Values from experiment

compound, source, core-level binding energy [eV]
"Ce (M5, for Ce)", lab-measured, 884